Experimental results

According to lab measurements, MoB2 (P6/mmm, AlB2 type, for Mo-B) has a bond length of 2.4 Å. According to lab measurements, Mg3Al2Si3O12 (Ia-3d, garnet (pyrope), mean over coordination polyhedron, for Al-O) has a bond length of 1.9 Å. In the laboratory, BaS4(H2O) (S4 ion II, central bond S(2)-S(3), for S-S) shows a bond length of 2.1 Å. In the laboratory, Ca3Na2Cl(SO4)2B5O8(OH)2 (mean over BO4 tetrahedra, for B-O) shows a bond length of 1.5 Å. In the laboratory, ZrTe3 (P21/m, ZrSe3 type, monoclinic, shortest metal-anion distance, for Zr-Te) shows a bond length of 2.8 Å. According to lab measurements, Fe0.5Ni0.5Sb2 (for Sb-Sb, 298 K) has a bond length of 2.9 Å. In the laboratory, (NH4)(HSO4)(H2SO4) (mean S-OH, protonated O, H2SO4 tetrahedra, for S-O) shows a bond length of 1.5 Å. According to lab measurements, K2PtCl6 (Fm-3m, K2PtCl6 type, for Pt-Cl) has a bond length of 2.3 Å. In the laboratory, TmFeO3 (Pnma, powder, orthorhombic perovskite, Pbnm setting, shortest Fe-O, to O(2), for Fe-O) shows a bond length of 2 Å. In the laboratory, Ca3Al2(SiO4)3 (grossular, mean over octahedral Al site, for Al-O) shows a bond length of 1.9 Å. In the laboratory, V3O5 (P2/c, low-temperature monoclinic, V(12)-O(22), second of three, for V-O, 298 K) shows a bond length of 2 Å. According to lab measurements, K7Mn2O(CN)11 (bridging Mn-O-Mn, for Mn-O) has a bond length of 1.7 Å. In the laboratory, Fe4N (Pm-3m, γ′, antiperovskite, for Fe-N) shows a bond length of 1.9 Å. In the laboratory, Th (for Th-Th, 298 K) shows a bond length of 3.6 Å. According to lab measurements, RuP4 (h (triclinic), average, P atoms with three P neighbours, for P-P) has a bond length of 2.2 Å. According to lab measurements, LiIrF6 (for Ir-F) has a bond length of 1.9 Å. According to lab measurements, MoCl3 (monoclinic layered polymorph, shortest of three Mo-Cl pairs, for Mo-Cl) has a bond length of 2.4 Å. In the laboratory, Pr (Im-3m, β, bcc, high-temperature phase, stable above 1094 K, for Pr-Pr) shows a bond length of 3.6 Å. According to lab measurements, Cd(H2O)4(NO3)2 (to water oxygen, 2 longer bonds, for Cd-O) has a bond length of 2.3 Å. According to lab measurements, Pr0.7Ca0.3Mn0.95Fe0.05O3 (Pnma, polycrystal, orthorhombic perovskite, mean over octahedron, for Mn-O) has a bond length of 2 Å. In the laboratory, Sb2V3 (R-3m, Fe3Sn2 type, shortest V-V distance, for V-V) shows a bond length of 2.5 Å. According to lab measurements, TiO2 (P42/mnm, rutile, longer Ti-O bond, for Ti-O) has a bond length of 2 Å. According to lab measurements, Na2Pd(CN)4(H2O)3 (ion 2, C2 site, uncorrected for thermal motion, for Pd-C) has a bond length of 2 Å. In the laboratory, MnCl2 (CdX2 type (layered), for Mn-Cl) shows a bond length of 2.6 Å.